Reported measurements

ZnO (film, direct, annealed sputtered film, optical absorption) | measured | optical gap 3.26 eV
Li2WO4 (indirect-transition Tauc fit, Kubelka-Munk Tauc plot) | measured | optical gap 3.5 eV
IrSe2 (direct, approximate, 300 K) | measured | optical gap 1.0 eV
WSe2 (monolayer) | measured | optical gap 1.65 eV
SiC (P63mc, 6H, indirect, exciton bandgap (exciton binding energy not added), optical absorption, 4.2 K) | measured | optical gap 3.02 eV
ZnO (P63mc, film, wurtzite, electrodeposited, polycrystalline, 3 drops ZnO suspension added, transmittance and reflectance spectra) | measured | optical gap 3.42 eV
Hg0.83Cd0.17Te (film, 5e+18 carriers per cm³, n-type, In-doped, Burstein-Moss shifted, infrared transmission) | measured | optical gap 0.37 eV
SnSe (film, direct) | measured | optical gap 1.1 eV
Si (1e+18 carriers per cm³, n-type, doped; energy where absorption is 10 cm-1, photothermal deflection spectroscopy) | measured | optical gap 1.12 eV
K0.83Fe1.53Se2 (indirect, rough extrapolation, infrared optical conductivity) | measured | optical gap 0.03 eV
Ge0.07GaN (P63mc, film, 3.2e+15 carriers per cm³, wurtzite, direct, n-type, sputtered at 90 W, nominal composition, UV-Vis absorption, 298 K) | measured | optical gap 3.14 eV
Si (amorphous, film, Tauc gap, RF-sputtered at high Ar pressure, Tauc plot) | measured | optical gap 1.37 eV
TiO2 (P42/mnm, film, rutile, near-band-edge transition, mixed rutile-anatase sputtered film, DLOS, 300 K) | measured | optical gap 2.9 eV
Ba0.5Sr0.5TiO3 (film, spin-coated at 8000 rpm on Si, annealed at 850 C, Tauc plot from reflectance) | measured | optical gap 3.2 eV
C (amorphous, film, 1000 eV C+ implanted, fluence 5e17, 0.02 H per C, from eps_i^0.5 plot, lower than usual Tauc gap, ellipsometry) | measured | optical gap 0.3 eV
ZnO (film, direct; Cu-doped p-type, about 9.8 at% Cu, annealed 500 °C, UV-Vis absorption) | measured | optical gap 3.05 eV